- DyNi2B2C (commensurate): magnetic order (experimental) antiferromagnetic
- (Pd0.995Ag0.005)0.99Fe0.01 (polycrystal): magnetic order (experimental) ferromagnetic
- ZnMnF6: magnetic order (experimental) ferromagnetic
- MnF2 (body-centred tetragonal magnetic ion lattice): magnetic order (experimental) antiferromagnetic
- Fe2O3 (R-3c, hematite, below Morin transition at about 265 K; weakly ferromagnetic above): magnetic order (experimental) antiferromagnetic
- DyFeO3 (Pnma, weak ferromagnetic moment only above reorientation at 30-40 K): magnetic order (experimental) antiferromagnetic
- KFeF3 (canted, weakly ferromagnetic at low temperature): magnetic order (experimental) antiferromagnetic
- Fe3Pd: magnetic order (experimental) ferromagnetic
- MoF3 (rhombohedral VF3 type): magnetic order (experimental) antiferromagnetic
- CoCr2O4 (spinel): magnetic order (experimental) ferrimagnetic
- Fe9S10 (hexagonal pyrrhotite, stable state below gamma-transition): magnetic order (experimental) antiferromagnetic
- Bi0.5Ca0.25Pb0.25Fe0.5Mn0.25Ti0.25O3 (ceramic, double perovskite, spin-frustrated): magnetic order (experimental) ferromagnetic
- Y2Co7B3: magnetic order (experimental) ferromagnetic
- MnCr0.6Al1.4O4 (Fd-3m, spinel): magnetic order (experimental) ferrimagnetic
- DyNi2Si2: magnetic order (experimental) antiferromagnetic
- NpCu2Ge2 (I4/mmm, ThCr2Si2 type): magnetic order (experimental) antiferromagnetic